| composition | quadrupole splitting [mm/s], experimental |
|---|---|
| YSr2Cu2.6Fe0.4O7 (doublet I, square-planar Cu(1) site; oxygen content nominal, for Fe, 298 K) | 1.68 |
| FeZnF5(H2O)2 (for Fe, 195 K) | 0.58 |
| FeSi2 (β, site a; milled and annealed, for Fe, 300 K) | 0.53 |
| Al6Fe (orthorhombic, for Fe) | 0.26 |
| CoTiO3 (R-3, ilmenite, Fe2+ dopant in host, for Fe, 4.2 K) | 0.2 |
| Fe0.958C0.042 (bct martensite, Fe second-nearest neighbour to C; zero within error, for Fe, 298 K) | 0.02 |
| Fe2TiO5 (pseudobrookite, for Fe, 298 K) | 0.7 |
| Ba3FeO5 (for Fe, 78 K) | 0.39 |
| (Y0.84Sr0.16)Sr2Cu2.77Fe0.01(SO4)0.22O6.12 (Pmmm, polycrystal, species D', Fe with S near neighbour, for Fe, 298 K) | 1.33 |
| PrCo3FeB (6i site, for Fe, 298 K) | 1.23 |
| Fe0.89S (pyrrhotite, octahedral Fe2+, 23% component, magnetically split, for Fe, 285 K) | 0.45 |
| KAuI4 (liquid helium temperature, for Au) | 1.28 |